Measured properties

Experiment gives CeFeO3 (perovskite, from unit-cell volume) a density of 6.827 g/cm³.
Experiments find that La2S3 (α) has a density of 4.9 g/cm³.
Experiments find that CaF2 (Fm-3m, fluorite, printed as specific gravity) has a density of 3.13 g/cm³.
Experiments find that Cu2CoGeSe4 (orthorhombic) has a density of 5.57 g/cm³.
Experiment gives Na2B4O7(H2O)10 (borax, specific gravity of mineral) a density of 1.71 g/cm³.
Experiment gives CuS (P63/mmc, covellite) a density of 4.6 g/cm³.
Experiments find that CaWO4 (scheelite, 298 K) has a density of 6.119 g/cm³.
Experiment gives BaSi2O5 a density of 3.7 g/cm³.
Experiment gives PbCl2 (cotunnite, 298 K) a density of 5.8 g/cm³.
Experiments find that Tl2SnSe3 (orthorhombic, directly measured) has a density of 7.1 g/cm³.
Experiments find that Ag8GeS6 (argyrodite) has a density of 6.32 g/cm³.
Experiment gives Zn3(PO4)2(H2O)4 (P-1, parahopeite) a density of 3.32 g/cm³.